Values from experiment

## MgAl2O4 (spinel, 373 K)
Lab-measured results
thermal conductivity: 0.15 W/(cm K)

## Mn27Si47 (in the basal plane, 298 K)
Lab-measured results
thermal conductivity: 0.053 W/(cm K)

## BN (F-43m, zincblende)
Lab-measured results
thermal conductivity: 7.4 W/(cm K)

## Sb (273 K)
Lab-measured results
thermal conductivity: 0.255 W/(cm K)

## Ni (900 K)
Lab-measured results
thermal conductivity: 0.696 W/(cm K)

## C (diamond, type I, 100 K)
Lab-measured results
thermal conductivity: 30 W/(cm K)

## KCr(SO4)2(H2O)12 (cooled quickly in helium gas, 2 K)
Lab-measured results
thermal conductivity: 0.0279 W/(cm K)

## Y3Al5O12 (garnet, Nd-doped, 200 K)
Lab-measured results
thermal conductivity: 0.21 W/(cm K)

## HfO2 (sample purity and density not reported, 673.2 K)
Lab-measured results
thermal conductivity: 0.0172 W/(cm K)

## Pt (purity at least 99.9%, 100 K)
Lab-measured results
thermal conductivity: 0.79 W/(cm K)

## CdTe (F-43m, zincblende, 300 K)
Lab-measured results
thermal conductivity: 0.07 W/(cm K)

## NH4H2AsO4
Lab-measured results
thermal conductivity: 0.0043 W/(cm K)